Task: give the experimental result for Mg2Pb (Fm-3m, antifluorite, congruent).
Answer: melting point 549 °C

Task: give the experimental result for Nb0.1Ta0.9.
Answer: melting point 2850 °C

Task: give the experimental result for Bi2S3 (bismuthinite, orthorhombic, congruent).
Answer: melting point 760 °C

Task: give the experimental result for CaSi2 (incongruent).
Answer: melting point 1020 °C

Task: give the experimental result for CsBr.
Answer: melting point 636 °C

Task: give the experimental result for Ag2BrNO3.
Answer: melting point 182 °C

Q: What melting point has been measured for MgI2?
A: 634 °C.

Q: What melting point has been measured for AuTi?
A: 1488 °C.

Task: give the experimental result for ZnS (P63mc, wurtzite).
Answer: melting point 1850 °C

Task: give the experimental result for KF(H2O)4 (congruent, hydrate in the salt-water system, approximate).
Answer: melting point 18.5 °C

Q: What melting point has been measured for PbTe (congruent)?
A: 925 °C.

Q: What melting point has been measured for XeF2 (tetragonal, triple point)?
A: 129.03 °C.